As measured, BaSO4 (at 589.3 nm, baryte) is found to have a refractive index of 1.648. Pb2SiO4 (amorphous, at 589 nm) was studied experimentally, and its refractive index equals 2.096. As measured, Y2O3 (Ia-3, at 1000 nm, bixbyite) is found to have a refractive index of 1.8892. As measured, FeSiF6(H2O)6 (at 589 nm, in the basal plane) is found to have a refractive index of 1.3638. Zn2MnSiO4(OH)2 (at 589 nm, hodgkinsonite) was studied experimentally, and its refractive index equals 1.742. As measured, Pb5(CrO4)2(PO4)2(H2O) (at 589 nm, embreyite, middle principal value) is found to have a refractive index of 2.36. As measured, BaAl2Si2O8 (at 589 nm, celsian, natural mineral, 94 mol% celsian, 2.2 wt% Fe2O3, greatest principal value) is found to have a refractive index of 1.608. Si (at 500000 nm) was studied experimentally, and its refractive index equals 3.417. As measured, KNO3 (Pnma, at 589 nm, orthorhombic, least principal value, 298 K) is found to have a refractive index of 1.335. KCl (at 2000 nm) was studied experimentally, and its refractive index equals 1.5. As measured, Au (at 10600 nm, 298 K) is found to have a refractive index of 8.57. As measured, NaCa2Al5Si5O20(H2O)6 (at 589 nm, thomsonite, middle principal value) is found to have a refractive index of 1.533. CoCl2(H2O)6 (at 589 nm, albrittonite, least principal value) was studied experimentally, and its refractive index equals 1.525. MnO(OH) (P21/c, at 589 nm, manganite, least principal value) was studied experimentally, and its refractive index equals 2.24. Gd2SiO5 (emission peak 430 nm) was studied experimentally, and its refractive index equals 1.85. As measured, Al2SiO5 (at 589 nm, sillimanite, synthetic, least principal value) is found to have a refractive index of 1.657. La (at 546.1 nm) was studied experimentally, and its refractive index equals 1.79. KPO3 (at 589 nm, along c) was studied experimentally, and its refractive index equals 1.483. As measured, PbMoO4 (at 633 nm, tetragonal 4/m, along c) is found to have a refractive index of 2.262. Sb2S3 (at 762 nm, stibnite, greatest principal value) was studied experimentally, and its refractive index equals 4.303. Cu2Mg2(PO4)2(OH)2(H2O)5 (C2/c, at 589 nm, nissonite, middle principal value) was studied experimentally, and its refractive index equals 1.62. BaO (over 400-700 nm, 300 K) was studied experimentally, and its refractive index equals 1.9. Si (amorphous, film, at 1550 nm, hydrogenated) was studied experimentally, and its refractive index equals 3.6. As measured, SrSO4 (at 589 nm, celestine, least principal value) is found to have a refractive index of 1.625. As measured, YLiF4 (I41/a, at 1000 nm, scheelite, along c) is found to have a refractive index of 1.4708. As measured, CaV2O6(H2O)4 (at 589 nm, rossite, artificial crystals, greatest principal value) is found to have a refractive index of 1.84. NH4HSO4 (at 589 nm, orthorhombic, anisotropic crystal) was studied experimentally, and its refractive index equals 1.48. Se (at 3390 nm, along c) was studied experimentally, and its refractive index equals 3.46. NaBi(MoO4)2 (at 706.5 nm, scheelite type, along c) was studied experimentally, and its refractive index equals 2.196. CdS (at 1150 nm, hexagonal 6mm, in the basal plane) was studied experimentally, and its refractive index equals 2.32. As measured, ZnSe (at 548 nm) is found to have a refractive index of 2.66. As measured, C (Fd-3m, diamond, visible light, 298 K) is found to have a refractive index of 2.417.